compound	activation energy of diffusion (lab-measured) [kJ/mol]
W (high-energy term of two-exponential fit, for W, 1703 to 3413 K)	666